Reported measurements

## Co2VO4 (Fd-3m, spinel, 4.2 K)
Measured results
saturation moment per atom: 0.03 μB

## Ni0.9337Rh0.0663 (from spontaneous magnetization)
Measured results
saturation moment per atom: 0.621 μB

## CuCr2Se4 (Fd-3m, spinel, 4 K)
Measured results
saturation moment per atom: 0.706 μB

## Co3B (Pnma, Fe3C type)
Measured results
saturation moment per atom: 0.84 μB

## Rh2FeSb (in 7 kOe, 77 K)
Measured results
saturation moment per atom: 0.7 μB

## Fe2Zr (Fd-3m, polycrystal, cubic Laves, 298 K)
Measured results
saturation moment per atom: 0.853 μB

## CrO2 (0 K)
Measured results
saturation moment per atom: 0.677 μB

## Co (Fm-3m, fcc, 0 K)
Measured results
saturation moment per atom: 1.75 μB

## Fe0.978Pd0.022 (0 K)
Measured results
saturation moment per atom: 2.21 μB

## NpRe2 (P63/mmc, MgZn2 type)
Measured results
saturation moment per atom: 0.3 μB

## CoFe2O4 (spinel)
Measured results
saturation moment per atom: 0.557 μB

## Pr2Co15Mn2 (293 K)
Measured results
saturation moment per atom: 1.52 μB

## GdCo12B6 (R-3m, SrNi12B6 type, 77 K)
Measured results
saturation moment per atom: 0.0789 μB

## Ni0.892Zn0.108 (extrapolated to 0 K)
Measured results
saturation moment per atom: 0.37 μB

## Ti2FeRuRh4B2
Measured results
saturation moment per atom: 0.31 μB

## Nd(Co0.67Fe0.33)9Si2 (I41/amd, polycrystal, BaCd11-derived tetragonal, 300 K)
Measured results
saturation moment per atom: 0.9492 μB